Experimental results

Ag3AsS3 (proustite, 298 K) by measurement -> elastic constant C13 29.6 GPa
PbMg0.2233Nb0.4467Ti0.33O3 (domain-engineered multidomain, (001) cut, macroscopic 4mm, 298 K) by measurement -> elastic constant C13 102 GPa
NH4H2PO4 (293 K) by measurement -> elastic constant C13 18.9 GPa
ZnS (P63mc, wurtzite, 298 K) by measurement -> elastic constant C13 45.54 GPa
Al2O3 (500 K) by measurement -> elastic constant C13 110.52 GPa
Cd (P63/mmc, hcp, adiabatic, 300 K) by measurement -> elastic constant C13 40.53 GPa
Mg2SiO4 (forsterite, 700 K) by measurement -> elastic constant C13 64.3 GPa
LiNbO3 (constant electric field) by measurement -> elastic constant C13 75 GPa
Li2B4O7 (tetragonal) by measurement -> elastic constant C13 30 GPa
LiGaO2 (orthorhombic, point group mm2) by measurement -> elastic constant C13 28 GPa
MgSiO3 (enstatite (orthorhombic pyroxene), 298 K) by measurement -> elastic constant C13 54.1 GPa
YNi2B2C (300 K) by measurement -> elastic constant C13 125 GPa